Measured properties

Researchers measured MnVO3 (ilmenite type, triclinic (I), some uncompensated magnetism at low temperature) and found that its magnetic order is antiferromagnetic.
Researchers measured BaZnFe17O27 (W-type hexaferrite) and found that its magnetic order is ferrimagnetic.
When Er (conical spiral with net moment along c) is measured, the magnetic order is ferromagnetic.